Reported measurements

formula, source, bond length [Å]
"(XeF5)2PdF6 (average over the PdF6 octahedron, for Pd-F)", lab-measured, 1.9
"Li2Pt(OH)6 (P-31m, for Li-O)", lab-measured, 2.2
"PrNiO3 (Pnma, powder, orthorhombic perovskite, for Ni-O)", lab-measured, 1.9
"Sb (R-3m, α, for Sb-Sb, 78 K)", lab-measured, 2.9
"K8Nb7P7O39 (P-1, shortest at Nb4 site, average structure of modulated phase, for Nb-O, 293 K)", lab-measured, 1.7
"Rb4Cu5Cl9 (shortest Cu-Cl bond, for Cu-Cl)", lab-measured, 2.2
"Nb3I8 (R-3m, β, for Nb-Nb)", lab-measured, 3
Pb (for Pb-Pb), lab-measured, 3.5
"SrZnSi (P63/mmc, Ni2In type, for Zn-Si)", lab-measured, 2.5
"Bi (rhombohedral, for Bi-Bi, 298 K)", lab-measured, 3.1
KY3F10 (for Y-F), lab-measured, 2.2
"K2MoO(O2)F4(H2O) (Mo to peroxo oxygen, for Mo-O)", lab-measured, 1.9
"C (amorphous, for C-C)", lab-measured, 1.5
"PuSi2 (I41/amd, α, ThSi2 type, for Si-Si)", lab-measured, 2.3
"Rb2Hg(CN)4 (R-3c, α, one of the four bonds, along the trigonal axis, for Hg-C)", lab-measured, 2.2
"SiO2 (P42/mnm, stishovite, mean over SiO6 octahedron, for Si-O)", lab-measured, 1.8
"Mn3O4 (hausmannite, octahedral Mn3+ site, four short bonds, for Mn-O)", lab-measured, 1.9
"Bi2Se3 (longer bond, to central Se(II) layer, for Bi-Se)", lab-measured, 3.1
"Mg2Si2O6 (Pbca, orthoenstatite, mean of 4, SiA site, for Si-O)", lab-measured, 1.6
"TiO2 (anatase, for Ti-O)", lab-measured, 1.9
"FXeOSO2F (Pbca, uncorrected for thermal motion, for Xe-F)", lab-measured, 1.9
"Tl2Ba2CaCu2O8 (2212, Ca site partly Tl-substituted, for Ca-O, 130 K)", lab-measured, 2.5
"CoCl2(H2O)6 (monoclinic, for Co-Cl)", lab-measured, 2.4
"CrSi2 (P6222, C40 type, for Cr-Si)", lab-measured, 2.5
"Cs2Re2Br8 (Pbca, Br(2) site, for Re-Br)", lab-measured, 2.5
"V3O5 (monoclinic, semiconducting, mean over the smaller third of the octahedra, for V-O, 298 K)", lab-measured, 2
"SiO2 (P41212, α-cristobalite, for Si-O)", lab-measured, 1.6
"Li (P63/mmc, α, hcp, for Li-Li)", lab-measured, 3.1
"TiO2 (Pbca, brookite, Ti-O(Ib) bond, shortest, for Ti-O, 698 K)", lab-measured, 1.9
Ca (for Ca-Ca), lab-measured, 3.9
"NH4Ag(SCN)2 (P21/c, for Ag-S)", lab-measured, 2.5
"NCl3 (Pnma, for N-Cl, 148 K)", lab-measured, 1.8